{"formula": "PbMg0.25Mn0.25Ta0.5O3 (ceramic, perovskite, approximate, 93 K)", "source": "measured", "static permittivity": 730}
{"formula": "LiNbO3 (constant stress, along c)", "source": "measured", "static permittivity": 29}
{"formula": "Al2O3 (ceramic, at 1 kHz, 99.5 wt% alumina ceramic)", "source": "measured", "static permittivity": 9.8}
{"formula": "KNbO3 (orthorhombic, clamped, along c, 298 K)", "source": "measured", "static permittivity": 24}
{"formula": "Si3N4 (amorphous, film, sputtered)", "source": "measured", "static permittivity": 8}
{"formula": "Ca0.7Sm0.3Ti0.7Al0.3O3 (ceramic, microwave frequency)", "source": "measured", "static permittivity": 45}
{"formula": "Al2O3 (ceramic, purity >96%, 1 MHz and below)", "source": "measured", "static permittivity": 9.4}
{"formula": "As2S3 (amorphous, at 1 kHz to 1 MHz)", "source": "measured", "static permittivity": 8.1}
{"formula": "CuGaS2 (along a)", "source": "measured", "static permittivity": 9.3}
{"formula": "I2 (296 K)", "source": "measured", "static permittivity": 10}
{"formula": "CaSO4(H2O)2 (tensor component eps11, 298 K)", "source": "measured", "static permittivity": 5.1}
{"formula": "AgBr (at 1 MHz, 298 K)", "source": "measured", "static permittivity": 12}